Laboratory data

In the laboratory, CuI (10 g load) shows a Vickers hardness of 0.192 GPa. According to lab measurements, TiB2 (ceramic, hot-pressed at 1800 C, 97.8% dense, 873 K) has a Vickers hardness of 10.8 GPa. In the laboratory, Zr0.949Y0.051O1.974 (ceramic, tetragonal, 4.7 wt% yttria, 99% dense, 1 kg load, 15 s, 773 K) shows a Vickers hardness of 4 GPa. According to lab measurements, TiN (film, ion-plating sputtered, 2.95 um on tool steel) has a Vickers hardness of 21 GPa. According to lab measurements, SiC (ceramic, hot pressed SiC-N grade, 1 kg load) has a Vickers hardness of 22.5 GPa. In the laboratory, SiC (ceramic, α) shows a Vickers hardness of 30 GPa. According to lab measurements, TiB2 (0.3 N load) has a Vickers hardness of 33 GPa. According to lab measurements, MgAl2O4 (polycrystal, minimum versus grain size, 20-60 um grains, 1 kg load, 298 K) has a Vickers hardness of 13.2 GPa. According to lab measurements, Zr2SnC (polycrystal) has a Vickers hardness of 3.9 GPa. According to lab measurements, Al2SiO4F2 (topaz) has a Vickers hardness of 14 GPa. In the laboratory, (ZrO2)0.97(Y2O3)0.03 (ceramic, tetragonal, 99.6% dense, grain size 0.87 um, traces of cubic phase) shows a Vickers hardness of 11.5 GPa. In the laboratory, Sc0.1Ce0.01ZrO2 (ceramic, β (rhombohedral), 9.8 N load) shows a Vickers hardness of 13.78 GPa. In the laboratory, Al2O3 (ceramic, approximate, fine-grained engineering ceramic) shows a Vickers hardness of 22 GPa. According to lab measurements, SiC (abrasive) has a Vickers hardness of 27 GPa. In the laboratory, SiC (α, approximate value, 298 K) shows a Vickers hardness of 24 GPa. In the laboratory, MoSi2 (polycrystal, tetragonal, hot pressed, average over loads of 5 to 50 kgf) shows a Vickers hardness of 8.7 GPa. According to lab measurements, TiB2.8 (film, approximate composition, DC magnetron sputtered, 4.1 um on WC/Co, 0.15-0.3 N load) has a Vickers hardness of 51 GPa. In the laboratory, WC (fused) shows a Vickers hardness of 22.1 GPa. According to lab measurements, ZrC0.96 (Fm-3m, B1 (NaCl), prepared by gas carburization of metal, 300 K) has a Vickers hardness of 25.6 GPa. In the laboratory, Ni40Cu6Ti16Zr28Al10 (amorphous) shows a Vickers hardness of 7.8 GPa. According to lab measurements, ZrC (ceramic, 98% dense, spark plasma sintered) has a Vickers hardness of 17.5 GPa. According to lab measurements, Al2O3 (ceramic, purity >96%) has a Vickers hardness of 24.5 GPa. In the laboratory, Y3Al5O12 (298 K) shows a Vickers hardness of 18 GPa. In the laboratory, Au0.9Pt0.1 (annealed) shows a Vickers hardness of 0.45 GPa.